Mg₃Al₂Si₃O₁₂ has a gap of 8.7 eV.

BaMg₃SiN₄ is a wide-gap material. Its gap is 4.0 eV.

Take the gap of Mg₂SnS₄ to be 2.05 eV.

Mg₂SiO₄ is characterized by a gap of approximately 8.7 eV.